By experiment, one obtains for GdB6 (298 K) a resistivity of 45 μΩ cm.
By experiment, one obtains for Fe (80 K) a resistivity of 0.64 μΩ cm.
Measurements on HfC (298 K) yield a resistivity of 39 μΩ cm.
Measurements on Os (ideal, residual resistivity subtracted, 250 K) yield a resistivity of 7.5 μΩ cm.
By experiment, one obtains for Fe40Ni40P16B4 (amorphous) a resistivity of 150 μΩ cm.
By experiment, one obtains for Ag0.597Pd0.403 a resistivity of 17.25 μΩ cm.
Measurements on Mg2Pb (Fm-3m, fluorite (C1), 773 K) yield a resistivity of 350 μΩ cm.
Measurements on Ni3P (293 K) yield a resistivity of 48.5 μΩ cm.